Rb2Hg3Sn2S8 is characterized by a gap of 2.4 eV. Take the gap of PbGa2GeS6 to be approximately 2.37 eV.